Se (amorphous, vitreous) | measured | density 4.29 g/cm³
KI (Fm-3m) | measured | density 3.127 g/cm³
B4C (R-3m, powder, X-ray density, 293 K) | measured | density 2.505 g/cm³
Ca2Si3O7(OH)2(H2O) (gyrolite, natural mineral, Böhmisch-Leipa) | measured | density 2.397 g/cm³
TaF5 (printed as specific gravity, 288 K) | measured | density 4.981 g/cm³
NbBe12 | measured | density 2.91 g/cm³
CdCl2 | measured | density 4.08 g/cm³
SiO2 (stishovite, 298 K) | measured | density 4.29 g/cm³
PbO (orthorhombic) | measured | density 9.71 g/cm³
BeO (ceramic) | measured | density 2.95 g/cm³
Ni3Al | measured | density 7.41 g/cm³
Mg5(CO3)4(OH)2(H2O)4 (P21/c, hydromagnesite) | measured | density 2.254 g/cm³